[experimental] NaCl (298 K): formation enthalpy = -412.1 kJ/mol